For Nb3Pt, the band gap is zero. What is the band gap of NbO2? It is approximately 0.88 eV.